Reported measurements

Measurements on CuBr2 (monoclinic, 298 K) yield a density of 4.77 g/cm³.

Measurements on PbFe3(PO4)(SO4)(OH)6 (corkite, calculated from lattice parameters) yield a density of 4.309 g/cm³.

Measurements on Ce (298 K) yield a density of 6.69 g/cm³.

Measurements on Co2Si (α (orthorhombic)) yield a density of 7.42 g/cm³.

Measurements on Fe2SiO4 (Pnma, fayalite) yield a density of 4.32 g/cm³.

Measurements on P (red V, triclinic) yield a density of 2.31 g/cm³.

Measurements on SiO2 (Cc, tridymite) yield a density of 2.27 g/cm³.

By experiment, one obtains for LiFePO4 (triphylite) a density of 3.5 g/cm³.

By experiment, one obtains for Bi0.9Lu0.1FeO3 (ceramic, rhombohedral perovskite, X-ray density, nominal composition) a density of 8.3 g/cm³.

Measurements on Cu (specific gravity, commercial purity) yield a density of 8.91 g/cm³.

By experiment, one obtains for Yb2O3 (bcc) a density of 9.18 g/cm³.

By experiment, one obtains for Mn3Ce2(NO3)12(H2O)24 (R-3, 273 K) a density of 2.102 g/cm³.

Measurements on MoB2 (P6/mmm, AlB2 type, X-ray density) yield a density of 7.78 g/cm³.

By experiment, one obtains for NiSbS (ullmannite) a density of 6.65 g/cm³.

By experiment, one obtains for B4C (whisker) a density of 2.51 g/cm³.

Measurements on ZnS (cubic, 302 K) yield a density of 4.079 g/cm³.